Measured properties

| compound | superconducting temperature [K], measured |
|---|---|
| HgBa2Ca2Cu3O8 (powder, Hg-1223, onset, as sintered, before oxygen anneal) | 117 |
| La1.6Sr0.2Nd0.2CuO4 (tetragonal, resistive midpoint) | 29 |
| HgBa2Ca2Cu3O8 (with excess oxygen delta, ambient pressure) | 133 |
| C (Fd-3m, film, 1.6e+21 carriers per cm³, diamond, heavily boron-doped, nanocrystalline, 420 nm thick) | 1.7 |
| ThS | 0.5 |
| Nb3Al (Pm-3n, β-W type) | 17.2 |
| Cr3Os (Pm-3n, Cr3Si type) | 4.03 |
| Zn | 0.84 |
| NbC (Fm-3m, sodium chloride) | 10.5 |
| YBa2Cu3O6.37 | 20 |
| Sn (white tin (tetragonal)) | 3.7 |
| Re24Ti5 (A12) | 6.6 |